- TeBr4 (298.15 K): formation enthalpy (experimental) -189.4 kJ/mol
- Mg3N2 (298 K): formation enthalpy (experimental) -462 kJ/mol
- HgSe (α, evaluated from vapour pressure, emf and solubility data, 298.15 K): formation enthalpy (experimental) -57 kJ/mol
- SeO2 (tetragonal): formation enthalpy (experimental) -226 kJ/mol
- LiF (298 K): formation enthalpy (experimental) -610 kJ/mol
- Ca2FeAl2Si3O12(OH) (epidote, 298.15 K): formation enthalpy (experimental) -6461.9 kJ/mol
- MgWO4 (298 K): formation enthalpy (experimental) -1515.1 kJ/mol
- K3FeCO(CN)5: formation enthalpy (experimental) -574.9 kJ/mol